Laboratory data

According to lab measurements, CdGa2Se4 (I-4, thiogallate type (defect chalcopyrite)) has a density of 5.34 g/cm³.
According to lab measurements, Sc2(SO4)3 (R-3, powder, rhombohedral) has a density of 2.56 g/cm³.
According to lab measurements, H2O (Fd-3m, ice Ic, 143 K) has a density of 0.93 g/cm³.
In the laboratory, Yb (Fm-3m, fcc, 293 K) shows a density of 6.96 g/cm³.
According to lab measurements, Na3AlF6 (cryolite, monoclinic, specific gravity) has a density of 2.97 g/cm³.
According to lab measurements, Am (Fm-3m, ccp) has a density of 13.78 g/cm³.
According to lab measurements, MnCO3 (rhodochrosite) has a density of 3.69 g/cm³.
According to lab measurements, Ba4Ga4SnSe12 (tetragonal, calculated from X-ray cell) has a density of 5.221 g/cm³.